{"formula": "Al2O3 (isotropic average, 300 K)", "source": "experimental", "shear modulus [GPa]": 163}